KBr (298 K) by measurement -> standard entropy 96.4 J/(mol K)
Pu2C3 (298 K) by measurement -> standard entropy 150 J/(mol K)
Y (P63/mmc, hcp, 298 K) by measurement -> standard entropy 44.4 J/(mol K)
Ti (II, 298 K) by measurement -> standard entropy 30.6 J/(mol K)
Sb (trigonal, 298 K) by measurement -> standard entropy 46 J/(mol K)
CuO (C2/c, tenorite, 298 K) by measurement -> standard entropy 42.63 J/(mol K)
HgS (298 K) by measurement -> standard entropy 78 J/(mol K)
CaCO3 (298.15 K) by measurement -> standard entropy 92.9 J/(mol K)